Values from experiment

Experiments find that URhGe (approximate, coexists with ferromagnetism) has a superconducting temperature of 0.3 K.

Experiment gives YBa2Cu3O7 (optimal hole doping, oxygen content 7-x) a superconducting temperature of 92 K.

Experiment gives Nb3Ge (A-15, highest onset, metastable state) a superconducting temperature of 23 K.

Experiments find that Zr (hexagonal) has a superconducting temperature of 0.55 K.

Experiment gives Tl0.8LaSrCu1.2O5 (zero resistance) a superconducting temperature of 32 K.

Experiment gives Ga (film, maximum reported for thin films) a superconducting temperature of 8.5 K.

Experiments find that FeSe has a superconducting temperature of 8.7 K.

Experiments find that Na0.65Fe1.93Se2 (ammonia-free phase I) has a superconducting temperature of 37 K.

Experiment gives Ta0.335Nb0.335Hf0.11Zr0.11Y0.074Mo0.036 (Im-3m, bcc) a superconducting temperature of 7.5 K.

Experiment gives Y0.9Ca0.1Ba2Cu3O6.72 (polycrystal) a superconducting temperature of 75 K.

Experiment gives Sn (Sn precipitates in CeRuSn3.15 sample) a superconducting temperature of 3.7 K.

Experiments find that Mo (film, approximate, thin film) has a superconducting temperature of 5 K.

Experiments find that Zr3Bi (Pm-3n, A15, synthesised at high pressure) has a superconducting temperature of 3.4 K.

Experiments find that BaOs4P12 (Im-3, filled skutterudite, approximate, sharp resistivity drop) has a superconducting temperature of 1.8 K.

Experiments find that KMo6Se8 (Chevrel phase) has a superconducting temperature of 9 K.

Experiments find that Bi2Sr2CaCu2O8 (Bi-2212, optimally hole-doped, approximate value) has a superconducting temperature of 92 K.

Experiments find that In3La (Pm-3m, L1_2) has a superconducting temperature of 0.7 K.

Experiments find that (Mo0.8Ru0.2)80P20 (amorphous, metallic glass) has a superconducting temperature of 7.31 K.

Experiment gives Y2Ba4Cu7O15 (247) a superconducting temperature of 95 K.

Experiment gives LaC2 (tetragonal) a superconducting temperature of 1.61 K.

Experiment gives Ni0.1Zr0.9 a superconducting temperature of 1.5 K.

Experiment gives B4Rh4Th (CeCo4B4 type (tP18)) a superconducting temperature of 4.3 K.

Experiment gives Y2Ba4Cu7O15 (Y-247, single chains fully oxygenated) a superconducting temperature of 92 K.

Experiments find that Bi2Sr2Ca2Cu3O10 (film, 2-2-2-3, nominal oxygen content, actual not stated; annealed in O2) has a superconducting temperature of 110 K.

Experiment gives Ta0.27Ge0.73 (film, 67 nm thick single film, zero field) a superconducting temperature of 2.8 K.

Experiments find that Tl2Ba2CaCu2O8 (film, 2212, laser ablated precursor, on CaNdAlO4) has a superconducting temperature of 100.7 K.

Experiments find that HgBa2Ca2Cu3O8 (with unspecified excess oxygen) has a superconducting temperature of 133 K.

Experiment gives Ba4C60 (orthorhombic) a superconducting temperature of 6.7 K.

Experiments find that Nb0.6Os0.4 (P42/mnm, D8_b (sigma, FeCr type)) has a superconducting temperature of 1.78 K.

Experiments find that YB6 (polycrystal, arc-melted) has a superconducting temperature of 6.8 K.

Experiments find that Tc6Zr has a superconducting temperature of 9.7 K.

Experiment gives Tl2Ba2CaCu2O8 (powder, 2122, onset of diamagnetism at 100 G; calcined 800 C 20 min; oxygen content not determined) a superconducting temperature of 108 K.